Measured properties

composition, source, saturation moment per atom [μB]
"Fe2.5Cr0.5Al0.5Si0.5 (powder, total moment from refined site moments, 10 K)", measured, 0.72
LiNi0.5Mn1.5O4 (spinel), measured, 0.47